- SiO2 (at 589 nm, low-tridymite, synthetic, least principal value): refractive index (measured) 1.469
- HfO2 (film, at 550 nm): refractive index (measured) 1.95
- NaBeSi3O7(OH) (Pnma, at 589 nm, epididymite, optically positive sample, least principal value): refractive index (measured) 1.543
- Ca2B5O8(OH)2Cl (at 589 nm, hilgardite, greatest principal value): refractive index (measured) 1.664
- Ag3AsS3 (at 589 nm, proustite, natural mineral, along c): refractive index (measured) 2.7924
- Na2Cu(SO4)2(H2O)2 (at 589 nm, kroehnkite, least principal value): refractive index (measured) 1.544
- CsI (at 10600 nm): refractive index (measured) 1.739
- BiVO4 (at 670 nm, mean index): refractive index (measured) 2.45
- MgO (at 3800 nm): refractive index (measured) 1.6734
- ZnSO4(H2O)7 (at 589 nm, orthorhombic, greatest principal value, 298 K): refractive index (measured) 1.484
- FeO(OH) (at 589 nm, lepidocrocite, least principal value): refractive index (measured) 1.94
- CsI: refractive index (measured) 1.739
- Mg3(SO4)B2O4(OH)2(H2O)4 (Pnma, at 589 nm, sulfoborite, least principal value): refractive index (measured) 1.527
- BeO (film, at 193 nm, evaporated film): refractive index (measured) 1.82
- Mg3(BO3)2 (Pnnm, at 589 nm, kotoite, orthorhombic, greatest principal value): refractive index (measured) 1.6748
- CaMgSiO4 (at 589 nm, monticellite, single mean value for anisotropic crystal): refractive index (measured) 1.65
- Al (film, at 578 nm, vacuum-evaporated, 1961 high-purity film): refractive index (measured) 0.93
- YAlO3 (Nd-doped, along b): refractive index (measured) 1.96
- HfO2 (film, at 770 nm, plasma ALD film with excess oxygen): refractive index (measured) 2.07
- CdTe: refractive index (measured) 2.82
- TiO2 (P42/mnm, at 589 nm, rutile, average over directions, synthetic): refractive index (measured) 2.75
- (CaO)3(Fe2O3)(CaSO4)(H2O)12 (at 589 nm, along c): refractive index (measured) 1.539
- Rb2UO2(SO4)2(H2O)2 (at 589 nm, middle principal value): refractive index (measured) 1.572
- Al0.2Ga0.8As (at 980 nm): refractive index (measured) 3.39
- C (Fd-3m, at 440 nm, diamond): refractive index (measured) 2.465
- LiGaO2 (at 470 nm, least principal value): refractive index (measured) 1.7534
- Ca4MgB12As2O28(H2O)18 (at 589 nm, teruggite, least principal value): refractive index (measured) 1.526
- LiAlSi2O6 (C2, at 589 nm, spodumene, greatest principal value): refractive index (measured) 1.677
- Cs2Co(SO4)2(H2O)6 (at 656 nm, middle principal value): refractive index (measured) 1.5061
- CaSO4 (at 589 nm, anhydrite, anisotropic crystal): refractive index (measured) 1.576
- LiYF4 (high-frequency electronic limit, n infinity, along c): refractive index (measured) 1.469
- GaP (high-frequency optical limit): refractive index (measured) 2.9